Experiments find that Si (n-type, polycrystalline contact, with YSi2) has a Schottky barrier for electrons of 0.39 eV. Experiment gives GaN (film, 28 nm Au film, with Au) a Schottky barrier for electrons of 1.05 eV. Experiment gives Si (n-type, 4e14 per cm3 doping, with PtSi) a Schottky barrier for electrons of 0.85 eV. Experiment gives Al0.09Ga0.91N (film, Ni/Au contact, annealed at 600 C for 3 min in Ar, apparent zero-bias barrier, non-ideal diode, with Ni) a Schottky barrier for electrons of 1.029 eV. Experiment gives Si (n-type, etched surface, with Au) a Schottky barrier for electrons of 0.81 eV. Experiments find that ZnS (vacuum cleaved, with Pt, 300 K) has a Schottky barrier for electrons of 1.84 eV. Experiments find that ZnS (n-type; average where reported values spread, with Cu, 300 K) has a Schottky barrier for electrons of 1.75 eV. Experiments find that Si (n-type, with TaSi2) has a Schottky barrier for electrons of 0.59 eV. Experiment gives SiC (P63mc, (0001) face, 4H, n-type, as-deposited contact, with Ti) a Schottky barrier for electrons of 1.15 eV. Experiments find that SiC (P63mc, (0001) face, 4H, as deposited, ideality factor 1.35, with Pd) has a Schottky barrier for electrons of 1.18 eV. Experiment gives Ga2O3 (C2/m, 6e+16 carriers per cm³, β, n-type, plain Schottky diode, ideality factor 1.05, with Cu) a Schottky barrier for electrons of 0.98 eV. Experiment gives Si (lightly doped n-type, with Mo) a Schottky barrier for electrons of 0.67 eV. Experiments find that SiC (P63mc, film, 4H, n-type epilayer 20 um, ideality factor 1.2, with Ni, 298 K) has a Schottky barrier for electrons of 1.6 eV. Experiments find that SiC (P63mc, 4H, n-type, with Ti, 300 K) has a Schottky barrier for electrons of 1.17 eV. Experiment gives SiC (P63mc, 4H, effective barrier, inhomogeneous contact, unannealed, with Ni, 40 to 300 K) a Schottky barrier for electrons of 0.91 eV. Experiment gives GaN (chemically cleaned, air-exposed surface, with Au) a Schottky barrier for electrons of 0.9 eV.